[lab-measured] Si (Fd-3m, diamond, 298 K): heat capacity = 20 J/(mol K)
[lab-measured] Li2O (corrected for impurities, 298.89 K): heat capacity = 54 J/(mol K)
[lab-measured] Pd (Fm-3m, cubic close-packed): heat capacity = 26 J/(mol K)
[lab-measured] CrB (298.16 K): heat capacity = 36 J/(mol K)
[lab-measured] Ti (mean over range, 273 to 373 K): heat capacity = 25 J/(mol K)
[lab-measured] FeSi (298.15 K): heat capacity = 45 J/(mol K)
[lab-measured] KAlSi2O6 (leucite, 298 K): heat capacity = 164 J/(mol K)
[lab-measured] BeO (292.4 K): heat capacity = 25 J/(mol K)
[lab-measured] Al (293 K): heat capacity = 25 J/(mol K)
[lab-measured] Ge (300 K): heat capacity = 24 J/(mol K)
[lab-measured] Ir (from polynomial fit to data, 298.15 K): heat capacity = 25 J/(mol K)
[lab-measured] Os (298 K): heat capacity = 25 J/(mol K)
[lab-measured] UO2 (298 K): heat capacity = 64 J/(mol K)
[lab-measured] AgCl (323 K): heat capacity = 54 J/(mol K)
[lab-measured] Mo (Im-3m, bcc, 273 K): heat capacity = 24 J/(mol K)
[lab-measured] GaCl3 (298.15 K): heat capacity = 118 J/(mol K)